formula & method & electronic permittivity \\
\hline
CdSnP2 (I-42d, chalcopyrite, unpolarized, 300 K) & experiment & 10 \\
PbS (298 K) & experiment & 18 \\
GeSe (along a, 298 K) & experiment & 19 \\
CuBr & experiment & 4.1 \\
TlSe (I4/mcm, tetragonal) & experiment & 12 \\
KI (at 5 K or lower, 5 K) & experiment & 2.7 \\
ZnSe (286 K) & experiment & 5.8 \\
GaAs (300 K) & experiment & 11 \\